Laboratory data

NaCl (Fm-3m, halite (rock salt)) by measurement -> density 2.168 g/cm³
FeNb3Se10 (P21/m) by measurement -> density 6.12 g/cm³
Al2SiO5 (Pnma, sillimanite, given as specific gravity) by measurement -> density 3.24 g/cm³
Pb2As2O7 (orthorhombic, 288 K) by measurement -> density 6.85 g/cm³
La (α, hexagonal) by measurement -> density 6.1453 g/cm³
Ga(GaBr4) by measurement -> density 3.46 g/cm³
LuN (cubic) by measurement -> density 11.59 g/cm³
BaCe2(CO3)3F2 (P63/mmc, cordylite) by measurement -> density 4.1 g/cm³
SrAl3(PO4)(SO4)(OH)6 (svanbergite) by measurement -> density 3.2 g/cm³
CaTiO3 (perovskite, specific gravity of mineral) by measurement -> density 4 g/cm³
(Cd(NH3)5)(Cd(NH3)3)(Re4Te4(CN)12)(H2O)4 (triclinic, calculated from X-ray cell) by measurement -> density 3.433 g/cm³
PbTe (given as specific gravity) by measurement -> density 8.16 g/cm³
Mo3P by measurement -> density 9.14 g/cm³
ZnSe (sphalerite) by measurement -> density 5.26 g/cm³
C60 (fullerite) by measurement -> density 1.67 g/cm³
Ca(UO2)3(CO3)(OH)6(H2O)3 (urancalcarite, X-ray density from ideal formula) by measurement -> density 4.1 g/cm³
CoAsS (Pca21, cobaltite) by measurement -> density 6.33 g/cm³
P4S4 (298 K) by measurement -> density 2.22 g/cm³
Ru (P63/mmc, hcp, 293 K) by measurement -> density 12.43 g/cm³
SrH2 (orthorhombic) by measurement -> density 3.26 g/cm³
Li (99.3% 6Li isotope, 293 K) by measurement -> density 0.46 g/cm³
FeSi2 (300 K) by measurement -> density 4.9 g/cm³
AgI (P63mc, iodargyrite, calculated from X-ray cell) by measurement -> density 5.683 g/cm³
CaAl2Si4O12(H2O)2 (C2/c, wairakite) by measurement -> density 2.26 g/cm³
Se (gray (γ), hexagonal) by measurement -> density 4.807 g/cm³
UPb3 (Pm-3m, AuCu3 type, 298 K) by measurement -> density 12.98 g/cm³
Na3Mg(PO4)(CO3) (P21/m, bradleyite) by measurement -> density 2.72 g/cm³
Ta0.8277Mo0.1723 by measurement -> density 15.44 g/cm³
Zn4Si2O7(OH)2(H2O) (hemimorphite, mineral specific gravity) by measurement -> density 3.45 g/cm³
Zn (273 K) by measurement -> density 7.19 g/cm³
Ni0.9384Cr0.0616 (furnace-cooled from 1273 K, 293 K) by measurement -> density 8.92 g/cm³
CaSiO3 (wollastonite, at STP) by measurement -> density 2.909 g/cm³